Laboratory data

According to lab measurements, Ho2O3 (Ia-3, film, C-form, fundamental absorption edge, films 60-400 nm thick, 298 K) has an optical gap of 5.27 eV.